Values from experiment

[measured] Ni (film, fcc, 900 Å thick film, 298 K): saturation magnetisation = 0.56 T
[measured] Fe0.51Ni0.49 (polycrystal, fcc, nominal 50 wt% Ni, saturation polarization): saturation magnetisation = 1.6 T
[measured] MnAl (L1_0, 298 K): saturation magnetisation = 0.7 T
[measured] Fe (99% pure): saturation magnetisation = 2.2 T
[measured] FeOOH (goethite, weak moment from uncompensated spins at vacancies): saturation magnetisation = 0.0025 T
[measured] Gd2Co17 (R-3m, Th2Zn17 type, 4.2 K): saturation magnetisation = 0.65 T
[measured] SrFe12O19 (P63/mmc, magnetoplumbite, 293 K): saturation magnetisation = 0.47 T
[measured] Gd0.21(Fe0.38Co0.62)0.79 (amorphous, film, evaporated film, 298 K): saturation magnetisation = 0.22 T
[measured] BaGa0.2Fe11.8O19 (ceramic, M-type hexaferrite, sintered at 920 C with 3 wt% Bi2O3, about 4-7% porosity, fields to 15 kOe, 298 K): saturation magnetisation = 0.32 T
[measured] Fe94.2Si5.8 (crystalline alloy, saturation polarisation): saturation magnetisation = 2 T
[measured] Er2Tb1Al1.1Fe3.9O12 (Ia-3d, garnet, flux-grown): saturation magnetisation = 0.014 T
[measured] Fe (99.9 wt% Fe, saturation induction): saturation magnetisation = 2.2 T